## Au (high-purity, 1000 K)
Experimental results
thermal conductivity: 2.7 W/(cm K)

## BeO (300 K)
Experimental results
thermal conductivity: 3 W/(cm K)